Laboratory data

composition	unit cell (experimental)
CdS2 (Pa-3, pyrite)	a = 6.3 Å
Rb2MnF6 (powder, cubic, form listed for 70-100 C)	a = 8.4 Å